In the laboratory, GaP (donor, P site, for Te) shows a defect level below the conduction band of 0.089 eV.

In the laboratory, GaN (acceptor, C on N site, -/0 level, for C, 40 K) shows a defect level below the conduction band of 2.6 eV.

According to lab measurements, ZnSe (donor, for Al) has a defect level below the conduction band of 0.026 eV.

In the laboratory, LiNbO3 (small electron polaron, thermal depth, reduced near-stoichiometric crystal, for Nb on Li antisite) shows a defect level below the conduction band of 0.7 eV.

According to lab measurements, GaAs (EL2, native defect, for As antisite + As interstitial) has a defect level below the conduction band of 0.82 eV.

In the laboratory, GaAs (optical threshold for electron emission, for Cr) shows a defect level below the conduction band of 0.6 eV.

According to lab measurements, GaN (film, n-type m-plane, tentative assignment to carbon, for C) has a defect level below the conduction band of 3.3 eV.

In the laboratory, GaP (F-43m, zincblende, donor, P site, for Se) shows a defect level below the conduction band of 0.1 eV.

In the laboratory, Si (donor (+/0), substitutional, for S) shows a defect level below the conduction band of 0.3 eV.

In the laboratory, SiC (P63mc, film, 4H, EH6/EH7 level, carbon-vacancy related, epilayer, for C vacancy) shows a defect level below the conduction band of 1.6 eV.

According to lab measurements, GaAs (acceptor, for Cr) has a defect level below the conduction band of 0.63 eV.

According to lab measurements, CdF2 (donor, thermal depth below polaron conduction band, after heating in Cd vapour, for trivalent rare-earth, Y or Sc ion) has a defect level below the conduction band of 0.1 eV.

According to lab measurements, Ge (diamond, donor, substitutional, for Sb) has a defect level below the conduction band of 0.0096 eV.

According to lab measurements, C (Fd-3m, diamond, single substitutional donor, activation energy, for N) has a defect level below the conduction band of 1.7 eV.

According to lab measurements, GaP (F-43m, zincblende, shallow donor, P site, for Se) has a defect level below the conduction band of 0.1 eV.

In the laboratory, SiC (film, 4H, donor, cubic site, CVD film, net doping 1.5e14 cm-3, for N) shows a defect level below the conduction band of 0.1 eV.

According to lab measurements, Si (for Mg) has a defect level below the conduction band of 0.23 eV.